In the laboratory, Nd2(WO4)3 (C2/c, ceramic, monoclinic, bulk average, sintered) shows a linear thermal expansion coefficient of 7.9 10⁻⁶/K.
In the laboratory, Al0.8Ga0.2PO4 (F-43m, high cristobalite, cubic, above transition at 273 C) shows a linear thermal expansion coefficient of 4.1 10⁻⁶/K.
According to lab measurements, NbC (Fm-3m, NaCl type, 298 K) has a linear thermal expansion coefficient of 6.9 10⁻⁶/K.
In the laboratory, I (orthorhombic) shows a linear thermal expansion coefficient of 83 10⁻⁶/K.